Reported measurements

| compound | magnetic anisotropy constant [MJ/m³], lab-measured |
|---|---|
| Ni (Fm-3m, fcc, first-order cubic constant, labelled K4, 298 K) | -0.0045 |
| Fe0.5Ni0.5 (473 K) | 0.0025 |
| Sm3Fe5O12 (Ia-3d, garnet, 80 K) | -0.12 |
| Fe5Ge3 (hexagonal, K1, 298 K) | -0.5 |
| Ni0.7Co0.004Fe2.2O4 (cubic ferrite, 77 K) | -0.02 |
| Fe0.105Co0.099Ni0.796 (K1; composition converted from mass %, 473 K) | -0.0002 |
| YCo5 (P6/mmm, CaCu5 type) | 6.5 |
| BaCo1.5Fe16.5O27 (hexagonal, K1, 298 K) | -0.066 |
| Ni (fcc, K1, cubic, 300 K) | -0.0045 |